compound & method & microindentation hardness [kgf/mm²] \\
\hline
Mg2Si (Fm-3m, fluorite, as cast, 36.9 wt% Si, 873 K) & experiment & 180 \\